Experimental results

RbBr (Fm-3m, NaCl structure, X-ray density, 298 K) by measurement -> density 3.349 g/cm³
S (sulfur (mineral)) by measurement -> density 2.05 g/cm³
ScN (face-centred cubic) by measurement -> density 4.2 g/cm³
Co(NH3)5(NCS)Cl2 (powder, cubic) by measurement -> density 1.69 g/cm³
Bi (rhombohedral, 299 K) by measurement -> density 9.807 g/cm³
BaFe12O19 (ceramic, M-type hexaferrite, X-ray density) by measurement -> density 5.29 g/cm³
TbBe13 by measurement -> density 3.404 g/cm³
Al2Si4O10(OH)2 (pyrophyllite, monoclinic, given as specific gravity) by measurement -> density 2.84 g/cm³
(PbO)3(H2O) by measurement -> density 7.592 g/cm³
Pb7Sb8S19 (heteromorphite) by measurement -> density 5.73 g/cm³
SiC (ceramic, commercial armor grade SiC-N) by measurement -> density 3.2 g/cm³
N2 (solid) by measurement -> density 1.026 g/cm³
GdN (cubic, theoretical (fully dense) density) by measurement -> density 9.1 g/cm³
CeCO3F (bastnaesite, natural mineral, Ce partly replaced by other rare earths) by measurement -> density 5.0254 g/cm³
BaTiO3 (filler, printed as specific gravity) by measurement -> density 6.1 g/cm³
LaB6 (cubic) by measurement -> density 4.71 g/cm³